Measured properties

- GaAs ((100) face, n-type, chemically etched surface, with Sn, 300 K): Schottky barrier for electrons (measured) 0.68 eV
- SiC (P63mc, (000-1) face, 4H, n-type, C face, with Au, 300 K): Schottky barrier for electrons (measured) 1.8 eV
- GaAs (n-type, NH4OH:H2O2:H2O etched (residual oxide 8-10 A), contact annealed at 350 C, with Cr): Schottky barrier for electrons (measured) 0.77 eV
- GaAs (after furnace anneal, reacted interface, ideality factor 1.19, with TiSi2): Schottky barrier for electrons (measured) 0.79 eV
- GaAs (n-type, HCl:H2O cleaned, as-deposited contact, with Al): Schottky barrier for electrons (measured) 0.78 eV
- TiO2 (film, 8 nm thin film, with Ti): Schottky barrier for electrons (measured) 0.13 eV
- CdP2 (6e+16 carriers per cm³, n-type, electrochemically deposited metal, cleaved surface, with Ni): Schottky barrier for electrons (measured) 0.85 eV
- Al0.48In0.52As (n-type, with Pt): Schottky barrier for electrons (measured) 0.725 eV
- Si (n-type Si, with NiSi): Schottky barrier for electrons (measured) 0.65 eV
- GaAs (film, (001) face, 2e+17 carriers per cm³, n-type, (2x4) As-rich surface, 1x4 interfacial superstructure, with Sb): Schottky barrier for electrons (measured) 0.68 eV
- GaAs (n-type, with Ag): Schottky barrier for electrons (measured) 0.9 eV
- GaAs (n-type, approximate value, with Au): Schottky barrier for electrons (measured) 0.9 eV